Reported measurements

ZrO2 (α, 298 K) | measured | formation enthalpy -1090 kJ/mol
SnBi9Te14.5 (Bi2Te3-based solid solution, 298 K) | measured | formation enthalpy -469 kJ/mol
W2B (tetragonal, 298 K) | measured | formation enthalpy -67 kJ/mol
CrN (carlsbergite, 298 K) | measured | formation enthalpy -117 kJ/mol
HgBr (tetragonal, 298 K) | measured | formation enthalpy -102 kJ/mol
BeO (bromellite, 298 K) | measured | formation enthalpy -609 kJ/mol
TbI3 | measured | formation enthalpy -598 kJ/mol
C (diamond, from graphite, 298 K) | measured | formation enthalpy 1.9 kJ/mol